Measured properties

EuPd2 | measured | magnetic order ferromagnetic
Y3Fe5O12 (amorphous) | measured | magnetic order antiferromagnetic